Laboratory data

Experiment gives SrCl2 (Fm-3m, fluorite, 298 K) a formation enthalpy of -828 kJ/mol. Experiment gives UO2.95 (powder, α, hexagonal, 298.15 K) a formation enthalpy of -1211.3 kJ/mol. Experiments find that VC (Fm-3m, NaCl type, 298 K) has a formation enthalpy of -101.7 kJ/mol. Experiment gives Na2Se2O7 (298.15 K) a formation enthalpy of -1320.2 kJ/mol. Experiments find that MgF2 has a formation enthalpy of -1094 kJ/mol. Experiments find that MnO (Fm-3m, rock-salt, 298 K) has a formation enthalpy of -384.8 kJ/mol. Experiments find that Na2SO4(H2O)10 (monoclinic, 298 K) has a formation enthalpy of -4330 kJ/mol. Experiment gives ZrO2 (298.15 K) a formation enthalpy of -1097.5 kJ/mol. Experiments find that Hg2F2 has a formation enthalpy of -485 kJ/mol. Experiment gives CuCr2O4 (298 K) a formation enthalpy of -1293 kJ/mol. Experiment gives ZrO2 a formation enthalpy of -1080.6 kJ/mol. Experiment gives KCN (298 K) a formation enthalpy of -112.5 kJ/mol. Experiment gives Cu2S (chalcocite, 298.15 K) a formation enthalpy of -83.9 kJ/mol. Experiments find that ZnSe has a formation enthalpy of -163.18 kJ/mol. Experiment gives FeCl2 (CdCl2 type, 298 K) a formation enthalpy of -342 kJ/mol. Experiments find that Na2Ti2O5 (orthorhombic, 298 K) has a formation enthalpy of -2513.7 kJ/mol. Experiment gives CoH0.5 (298 K) a formation enthalpy of 7.5 kJ/mol. Experiment gives H2SiO3 (298 K) a formation enthalpy of -1188.7 kJ/mol. Experiments find that TiO2 (I41/amd, anatase, 298 K) has a formation enthalpy of -939.7 kJ/mol. Experiments find that As2O3 (octahedral (cubic), 298 K) has a formation enthalpy of -655.2 kJ/mol. Experiment gives Li2O (298 K) a formation enthalpy of -596 kJ/mol. Experiment gives MgAs4 (298 K) a formation enthalpy of -126 kJ/mol. Experiments find that NaBi (P4/mmm, CuAu type (L1_0), 298 K) has a formation enthalpy of -65.2 kJ/mol. Experiment gives Na2Te (298 K) a formation enthalpy of -351.3 kJ/mol.